As measured, Mo (bcc) is found to have an elastic constant C11 of 464 GPa.
InAs (F-43m, zincblende) was studied experimentally, and its elastic constant C11 equals 83.4 GPa.
As measured, Cu (cubic, adiabatic, 298 K) is found to have an elastic constant C11 of 169 GPa.
Cu (Fm-3m, fcc) was studied experimentally, and its elastic constant C11 equals 168.3 GPa.